Values from experiment

- Fe3C (cementite): unit cell (lab-measured) b = 5.04 Å, c = 6.7 Å